Ca0.5La0.5FeO2.701 (powder, perovskite, octahedral Fe3+, S=5/2, 49.81 T component, negative sign, for Fe) was studied experimentally, and its quadrupole splitting equals 0.075 mm/s.
As measured, ErFe4B (6i site, for Fe, 77 K) is found to have a quadrupole splitting of 0.03 mm/s.
Li3.59Ti2.83Fe0.13O7 (Pnma, ramsdellite, octahedral Fe(II), 20% subspectrum; electrochemically lithiated, for Fe) was studied experimentally, and its quadrupole splitting equals 2.15 mm/s.
As measured, Ca3Fe2Si3O12 (Ia-3d, garnet, octahedral Fe3+, for Fe, 298 K) is found to have a quadrupole splitting of 0.55 mm/s.
As measured, SrFe10O19 (P63/mmc, powder, magnetoplumbite, 12k site, nominal Fe-deficient composition, for Fe, 298 K) is found to have a quadrupole splitting of 0.39 mm/s.
As measured, RbFeF4 (α, for Fe, 296 K) is found to have a quadrupole splitting of 1.676 mm/s.
As measured, KFeCl3 (for Fe, 300 K) is found to have a quadrupole splitting of 2.374 mm/s.
As measured, Se0.98Te0.02 (hexagonal, Te in copolymeric chains, for Te) is found to have a quadrupole splitting of 10.33 mm/s.
As measured, Be3Al2Si6O18 (P6/mcc, powder, beryl (emerald), dilute Fe3+ impurity at Al site, natural Goiás emerald, for Fe, 298 K) is found to have a quadrupole splitting of 0.55 mm/s.
(Ca0.98Na0.03)(Mg0.68Al0.16Fe0.10Ti0.04)(Si1.77Al0.23)O6 (C2/c, powder, diopside, Fe2+, average of distribution, for Fe, 225 K) was studied experimentally, and its quadrupole splitting equals 2.18 mm/s.
As measured, Fe3(PO4)2 (graftonite, Fe2+, M3 site, 26% area, natural mineral, for Fe, 298 K) is found to have a quadrupole splitting of 2.34 mm/s.
FeSi (P213, epsilon, for Fe, 500 K) was studied experimentally, and its quadrupole splitting equals 0.37 mm/s.
As measured, Sn2F6 (α, Sn(II) site, for Sn) is found to have a quadrupole splitting of 0.493 mm/s.
KAuCl4(H2O)2 (for Au, 4.2 K) was studied experimentally, and its quadrupole splitting equals 1.4 mm/s.
Ti0.95Fe0.05O2 (P42/mnm, powder, rutile, Fe3+ doublet, mechanically alloyed TiO2 + Fe2O3, for Fe, 298 K) was studied experimentally, and its quadrupole splitting equals 0.66 mm/s.
As measured, (Fe0.3Cr0.7)2O3 (Fe3+, for Fe) is found to have a quadrupole splitting of 0.1 mm/s.
EuBa2Fe0.03Cu2.97O7 (powder, doublet C, gamma ray parallel to aligned c axis, for Fe, 77 K) was studied experimentally, and its quadrupole splitting equals 1.15 mm/s.
BiFeO3 (ceramic, rhombohedral, sextet 1, magnetically ordered, for Fe, 298 K) was studied experimentally, and its quadrupole splitting equals 0.3353 mm/s.
As measured, Fe9O3(Si6O17)(OH)5 (P21/c, deerite, Fe2+, outer doublet; natural sample, minor Mg, Al, for Fe, 77 K) is found to have a quadrupole splitting of 3.1 mm/s.
BaFe11.5Mn0.5O19 (powder, hexaferrite, 4f1 site, magnetic sextet, for Fe, 300 K) was studied experimentally, and its quadrupole splitting equals 0.2 mm/s.
CaFe3O5 (powder, Fe(III) site, paramagnetic state, approximate, nearly temperature independent, for Fe) was studied experimentally, and its quadrupole splitting equals 0.35 mm/s.
As measured, GdBa2Cu3O7 (for Gd, 4 K) is found to have a quadrupole splitting of 2.81 mm/s.
As measured, Fe0.75Mg0.25O (Fm-3m, NaCl structure, for Fe, 300 K) is found to have a quadrupole splitting of 0.32 mm/s.
Fe0.918C0.082 (martensite, Fe with first-neighbour C, virgin martensite, for Fe, 80 K) was studied experimentally, and its quadrupole splitting equals 0.168 mm/s.